{"formula": "La0.2Sr0.8MnO3 (polycrystal, C-type antiferromagnetic, approximate)", "source": "lab-measured", "Néel temperature [K]": 265}
{"formula": "SmFeO3 (orthoferrite)", "source": "lab-measured", "Néel temperature [K]": 674}
{"formula": "Tm0.55Y0.45", "source": "lab-measured", "Néel temperature [K]": 37}
{"formula": "CsNiCl3 (upper transition, to paramagnetic phase)", "source": "lab-measured", "Néel temperature [K]": 4.85}
{"formula": "ErMn2Ge2 (Mn sublattice; ferromagnetic at low temperature)", "source": "lab-measured", "Néel temperature [K]": 390}
{"formula": "Pr (coupled nuclear-electronic ordering via hyperfine interaction)", "source": "lab-measured", "Néel temperature [K]": 0.05}
{"formula": "LiCoPO4 (Pnma, olivine)", "source": "lab-measured", "Néel temperature [K]": 21.8}
{"formula": "SmRh4B4 (CeCo4B4 type)", "source": "lab-measured", "Néel temperature [K]": 0.87}
{"formula": "Fe3B7O13Br (powder, boracite)", "source": "lab-measured", "Néel temperature [K]": 18.4}
{"formula": "TbAgSn (P63/mmc, CaIn2 type)", "source": "lab-measured", "Néel temperature [K]": 33}
{"formula": "UGa3 (Pm-3m, AuCu3 type)", "source": "lab-measured", "Néel temperature [K]": 67}
{"formula": "NiO (57Co-doped, prepared in CO2 atmosphere)", "source": "lab-measured", "Néel temperature [K]": 525}
{"formula": "Sm0.5Ca0.5MnO3 (approximate, CE-type order, from magnetisation bump)", "source": "lab-measured", "Néel temperature [K]": 170}
{"formula": "MnS (Fm-3m, α, rocksalt)", "source": "lab-measured", "Néel temperature [K]": 147.6}
{"formula": "MnBr2(H2O)4 (P21/c)", "source": "lab-measured", "Néel temperature [K]": 2.136}
{"formula": "Dy2O2S (hexagonal)", "source": "lab-measured", "Néel temperature [K]": 5.85}
{"formula": "FeF3 (R-3c, VF3 type, canted antiferromagnet)", "source": "lab-measured", "Néel temperature [K]": 362.2}
{"formula": "NdRh2Si2 (I4/mmm, ThCr2Si2 type)", "source": "lab-measured", "Néel temperature [K]": 57}
{"formula": "FeTe1.95 (approximate)", "source": "lab-measured", "Néel temperature [K]": 85}
{"formula": "Ca2MnO4", "source": "lab-measured", "Néel temperature [K]": 114}
{"formula": "Ba2FeF6", "source": "lab-measured", "Néel temperature [K]": 47.5}
{"formula": "Cr0.32Pd0.68 (approximate)", "source": "lab-measured", "Néel temperature [K]": 57}
{"formula": "Ce5Rh3 (Pu5Rh3 type, upper of two magnetic transitions)", "source": "lab-measured", "Néel temperature [K]": 4.2}
{"formula": "MnAu (body-centred tetragonal, c/a < 1)", "source": "lab-measured", "Néel temperature [K]": 515}
{"formula": "FeGe2 (I4/mcm, C16 (CuAl2 type))", "source": "lab-measured", "Néel temperature [K]": 286}
{"formula": "CdV2O4 (spinel)", "source": "lab-measured", "Néel temperature [K]": 30}
{"formula": "Cr2O3 (α)", "source": "lab-measured", "Néel temperature [K]": 307}
{"formula": "PrO2", "source": "lab-measured", "Néel temperature [K]": 13}
{"formula": "Cu2Fe2Ge4O13", "source": "lab-measured", "Néel temperature [K]": 39}
{"formula": "Gd2S3 (Pnma, α)", "source": "lab-measured", "Néel temperature [K]": 9.9}
{"formula": "Mn0.5Fe0.5WO4 (approximate)", "source": "lab-measured", "Néel temperature [K]": 45}
{"formula": "YbMnO3 (P63cm, hexagonal, Yb sublattice ordering, approximate, 100 Oe dc field along c)", "source": "lab-measured", "Néel temperature [K]": 3.5}